Table 9. Bandgap of some solids
Material	E_g (eV)
Ru₂Zr	0
Zr₃Pb	0